Measured properties

Experiment gives WB (tetragonal) a density of 16 g/cm³.

Experiments find that PbAl3(PO4)(SO4)(OH)6 (hinsdalite, rhombohedral, calculated from X-ray cell) has a density of 4.1 g/cm³.

Experiment gives CuS (P63/mmc, hexagonal) a density of 4.7 g/cm³.

Experiments find that Ni (cubic close-packed, 298 K) has a density of 8.9 g/cm³.

Experiments find that Ga2O3 (α, X-ray density) has a density of 6.4 g/cm³.

Experiments find that CuCr2O7(H2O)2 has a density of 2.3 g/cm³.

Experiment gives MgSO4(H2O)7 (P212121, epsomite, calculated from X-ray cell) a density of 1.7 g/cm³.

Experiments find that AgCrSnSe4 (calculated from X-ray cell) has a density of 6 g/cm³.

Experiment gives Mo2N (β, tetragonal) a density of 9.3 g/cm³.

Experiments find that Co (α, hcp) has a density of 8.7 g/cm³.

Experiment gives B39N (tetragonal, I-tetragonal boron type) a density of 2.4 g/cm³.

Experiment gives Li2GeO3 (orthorhombic, 293 K) a density of 3.5 g/cm³.